Reported measurements

formula	work function (measured) [eV]
V	4.1
Y (Richardson value)	3.27
Cu ((100) face)	4.76
Hg (polycrystal, solid, 173 K)	4.43